Measured properties

- Cu (at 0 or 20 C, rounded): thermal conductivity (experimental) 387 W/(m K)
- Al2O3 (sapphire, bulk substrate): thermal conductivity (experimental) 46 W/(m K)
- KH2PO4 (along c, 298 K): thermal conductivity (experimental) 1.2 W/(m K)
- Al3Fe (thin reaction layer between steel and cast Al): thermal conductivity (experimental) 7.95 W/(m K)
- Mg (smoothed by polynomial fit, 200 K): thermal conductivity (experimental) 158.91 W/(m K)
- Ta (superconducting state, typical, depends on purity, 1 K): thermal conductivity (experimental) 10 W/(m K)
- LuYSiO5 (Yb-doped laser crystal): thermal conductivity (experimental) 5 W/(m K)
- CaF2 (crystal 1, 421 K): thermal conductivity (experimental) 5.9 W/(m K)
- MgO (ceramic, brick, density 3.50 g/cm3, not fully dense, 873 K): thermal conductivity (experimental) 11.63 W/(m K)
- Si3N4 (ceramic, sintered 1900 °C 48 h, Y2O3 + MgO additives, 298 K): thermal conductivity (experimental) 111 W/(m K)
- Sm2Zr2O7 (Fd-3m, ceramic, pyrochlore, approximate value, 973 K): thermal conductivity (experimental) 1.5 W/(m K)
- Ga2O3 (β, undoped, Czochralski-grown, along [-201], 298 K): thermal conductivity (experimental) 15 W/(m K)
- MgGa2O4 (spinel, 298 K): thermal conductivity (experimental) 16.26 W/(m K)
- Ge (n-type, resistivity 1.89e-6 ohm m, 300 K): thermal conductivity (experimental) 60 W/(m K)
- KCl (300 K): thermal conductivity (experimental) 6.7 W/(m K)
- SiC (cubic, CVD, 1073 K): thermal conductivity (experimental) 25.5 W/(m K)